Values from experiment

As measured, (Mg0.13Fe0.87)3Si2O5(OH)4 (lizardite, octahedral Fe2+, 30% of area, for Fe, 298 K) is found to have a quadrupole splitting of 2.8 mm/s.
YSr2Cu2.78Fe0.01(PO4)0.21O7 (Pmmm, polycrystal, species F, fivefold pyramidal Cu(2) site, for Fe, 298 K) was studied experimentally, and its quadrupole splitting equals 0.49 mm/s.
CaLaBaCu2.79Fe0.21O7 (P4/mmm, doublet B, Fe at Cu(1) site, fivefold pyramidal oxygen coordination, for Fe, 298 K) was studied experimentally, and its quadrupole splitting equals 1.2 mm/s.
As measured, SnO (romarchite, for Sn, 298 K) is found to have a quadrupole splitting of 1.3 mm/s.
As measured, Fe2(PO4)O (Pnma, α, Fe(II) site, for Fe, 220.5 K) is found to have a quadrupole splitting of 2.6 mm/s.
Zn0.45Fe2.55O4 (powder, spinel, octahedral B site, non-magnetic doublet component, for Fe, 298 K) was studied experimentally, and its quadrupole splitting equals 0.46 mm/s.
As measured, Fe1.11Ti0.89O3.31 (film, octahedral Fe2+ site, epitaxial film, paramagnetic, for Fe, 298 K) is found to have a quadrupole splitting of 1.7 mm/s.
Gd(Fe0.83Al0.17)12 (I4/mmm, ThMn12 type, subspectrum II, tentatively 8f site, annealed, error 0.04, for Fe, 298 K) was studied experimentally, and its quadrupole splitting equals 0.07 mm/s.
As measured, Ce3Fe25.0Cr4.0 (Fe site group 1 of 5, for Fe, 4.2 K) is found to have a quadrupole splitting of 0.04 mm/s.
As measured, Fe9O3(Si6O17)(OH)5 (P21/c, deerite, Fe2+-Fe3+ electron exchange, outer doublet; natural sample, minor Mg, Al, for Fe, 295 K) is found to have a quadrupole splitting of 1.9 mm/s.
As measured, FeFe(CN)6 (high-spin Fe3+ site, for Fe, 77 K) is found to have a quadrupole splitting of 0.52 mm/s.
As measured, YbVO3 (for Yb, 30 K) is found to have a quadrupole splitting of 3.6 mm/s.